Laboratory data

Q: What formation enthalpy has been measured for EuSe (298 K)?
A: -450.4 kJ/mol.

Task: give the experimental result for LiF (standard enthalpy).
Answer: formation enthalpy -594.1 kJ/mol

Q: What formation enthalpy has been measured for MnCO3 (R-3c, rhodochrosite, 298 K)?
A: -894.7 kJ/mol.

Task: give the experimental result for La2WO6.
Answer: formation enthalpy -2807 kJ/mol

Task: give the experimental result for Mg2V2O7 (triclinic, 298 K).
Answer: formation enthalpy -2835.9 kJ/mol

Task: give the experimental result for NiS (precipitated, second crystal form, 298 K).
Answer: formation enthalpy -74.4 kJ/mol

Q: What formation enthalpy has been measured for Sb2Se3 (orthorhombic)?
A: -127 kJ/mol.

Task: give the experimental result for FeS (α, 298 K).
Answer: formation enthalpy -100.4 kJ/mol